Reported measurements

HgF2 (cubic, 298 K) by measurement -> formation enthalpy -423 kJ/mol